Laboratory data

formula	pressure slope of the gap (experimental) [meV/GPa]
GaAs	110
Cd0.99Mn0.01Se (P63mc, wurtzite, linear coefficient at zero pressure of quadratic fit, 0-2 GPa, absorption edge in DAC, 298 K)	59
CoI2 (charge-transfer gap, linear fit under pressure, near-IR absorption edge, 298 K)	-82
TlInSe1.8S0.2 (TlSe type, indirect gap, optical absorption)	-143
GaAs (gap at the Γ point)	115
InSb (to 2 kbar, resistivity and Hall effect, 273 to 327 K)	145
GaAs	118
PbTe (halite)	-70
Cd3P2 (from Kane-model analysis of transport data, n-type, transport under pressure)	45
HgTe (signed Gamma6-Gamma8 gap E0, inverted (negative))	138
As2Se3 (absorption edge shift at 2.00 eV photon energy, optical absorption edge, 274 K)	-140
PbI2 (shift of n = 1 exciton peak, 80 K)	-165
PbSe (direct gap, optical absorption edge, 295 K)	-91
InP (direct gap, linear term of quadratic fit, photoluminescence, 10 K)	83.2
ZnS	67
GaAs (amorphous, film, optical gap, sputtered, fully annealed)	7
Te (trigonal, same for light polarized parallel and perpendicular to c, optical absorption edge)	-203.4
Te (electrical measurements, to 2 kbar)	-160
GaAs (direct gap, n-type, photoconductivity)	120
ZnS (direct gap E0)	63
ZnSiAs2 (I-42d, absorption, 300 K)	16
InP (1.2e+18 carriers per cm³, direct gap, n-type, linear coefficient of quadratic fit, photoluminescence, 298 K)	86.3
BiFeO3 (bulk, low pressure, below about 3.4 GPa)	-58
InAs	98
KBr (Fm-3m, NaCl structure, from exciton energy shift)	180
KI (Fm-3m, NaCl structure, from shift of lowest exciton absorption peak, up to 3 kbar, UV absorption under pressure)	171
GaAs0.88Sb0.12	95
Cd0.75Mn0.25Se (direct gap, linear coefficient of quadratic fit)	44
PbS (optical absorption edge shift)	-80
CdS	45
CdSnP2 (absorption, 300 K)	73
CdSe (direct)	50